Values from experiment

composition	defect level below the conduction band (measured) [eV]
Si (donor, H at bond centre next to substitutional C, thermal depth, for H-C complex)	0.15
Si (donor, shallow, for As)	0.054
Si (electron trap, for interstitial boron-interstitial oxygen pair (BiOi))	0.26
Si (acceptor, metastable configuration, for phosphorus substitutional-carbon interstitial complex (PsCi))	0.29
Ge (donor or acceptor, for Co)	0.31
PbS (donor, for Ni)	0.03
Si (n-type, slowly cooled after Mn diffusion, for Mn cluster)	0.21
GaAs (donor, Ga site, for C)	0.006